Measured properties

Experiments find that Na (Im-3m, bcc, for Na-Na, 298 K) has a bond length of 3.7 Å.
Experiments find that CuNH4MoS4 (I-4, powder, tetragonal, for Mo-S) has a bond length of 2.2 Å.
Experiments find that KMgF3 (mean octahedral M-X distance, for Mg-F) has a bond length of 2 Å.
Experiment gives NbS2Cl2 (monoclinic, to S1 site, for Nb-S) a bond length of 2.5 Å.
Experiment gives IrAs3 (Im-3, skutterudite, shorter edge of rectangular anion ring, for As-As, 298 K) a bond length of 2.5 Å.
Experiment gives Al2SiO5 (andalusite, mean, 5-coordinated Al2 site, for Al-O) a bond length of 1.8 Å.
Experiments find that Sr2Fe0.9V0.1MoO6 (I4/m, powder, double perovskite, Mo-O(1), 2 bonds per octahedron, for Mo-O, 300 K) has a bond length of 2 Å.
Experiments find that Hg2I2 (I4/mmm, for Hg-I) has a bond length of 2.7 Å.
Experiment gives Co(NH3)6ZnCl4Cl (Pnma, shortest Co-N distance, for Co-N) a bond length of 2 Å.
Experiment gives UTiNb2O10 (shortest bond, in uranyl group, for U-O) a bond length of 1.8 Å.
Experiment gives UAs (Fm-3m, NaCl type (B1), for U-As) a bond length of 2.9 Å.
Experiments find that GdMo6S8 (for Gd-S) has a bond length of 2.7 Å.
Experiments find that Al2Ge2O7 (C2/c, mean in GeO4 tetrahedron, for Ge-O) has a bond length of 1.7 Å.
Experiments find that Ca (for Ca-Ca, 298 K) has a bond length of 4 Å.
Experiment gives Fe3Al2Si3O12 (mean Si-O distance in the silicate tetrahedra, for Si-O) a bond length of 1.6 Å.
Experiments find that Sb2ZnO4 (P42/mbc, Pb3O4 type, shorter of two Sb-O distances, for Sb-O) has a bond length of 1.9 Å.
Experiment gives Na2SeO4 (for Se-O) a bond length of 1.6 Å.
Experiments find that NaAlSi3O8 (low albite, shortest cation-oxygen distance, for Na-O) has a bond length of 2.4 Å.
Experiments find that Cr(NH3)4F2I(H2O) (P21/m, trans isomer, for Cr-F) has a bond length of 1.9 Å.
Experiments find that Si3N4 (amorphous, film, deposited at 1000 C, for Si-N) has a bond length of 1.8 Å.
Experiments find that ScB12 (Fm-3m, UB12 type, for Sc-B) has a bond length of 2.8 Å.
Experiment gives SiP2O7 (AI, mean of six Si-O in SiO6 octahedron, second Si site of symmetry 1, for Si-O) a bond length of 1.8 Å.
Experiment gives (H3O)2SO4 (C2/c, S(2)-O(6), for S-O, 83 K) a bond length of 1.5 Å.
Experiments find that In2Mo6Te6 (P63/m, powder, Tl2Mo6Se6 type, within Mo3 triangle, for Mo-Mo) has a bond length of 2.6 Å.